In the laboratory, Sr3NiTa2O9 (ceramic, at microwave frequency) shows a static permittivity of 23.

In the laboratory, Al2O3 (sapphire, approximate, microwave, along c) shows a static permittivity of 12.

In the laboratory, Li0.85Fe1.45Ti0.7O4 (ceramic, spinel, low-loss sample) shows a static permittivity of 10.

In the laboratory, Sr0.75Ba0.25Nb2O6 (tungsten bronze, low frequency, along c) shows a static permittivity of 3400.

According to lab measurements, BaAl1.6Fe10.4O19 (ceramic, M-type hexaferrite, at 1 GHz, about 96% dense, sintered with 3 wt% Bi2O3) has a static permittivity of 7.8.

In the laboratory, Eu2O3 (gate dielectric) shows a static permittivity of 15.

According to lab measurements, Ga2O3 (C2/m, β, along normal to (010), 298 K) has a static permittivity of 11.

According to lab measurements, BaSm2Ti5O14 (ceramic, microwave, about 2 GHz) has a static permittivity of 77.

According to lab measurements, LaAlO3 (rhombohedral, at 1 MHz) has a static permittivity of 21.

In the laboratory, BeO (ceramic, 99.5% BeO, at 10 GHz) shows a static permittivity of 6.4.

According to lab measurements, Al2O3 (ceramic, 99.5% alumina, at 1 GHz, 298 K) has a static permittivity of 9.4.

According to lab measurements, HfO2 (film, made by metal-organic decomposition, 298 K) has a static permittivity of 21.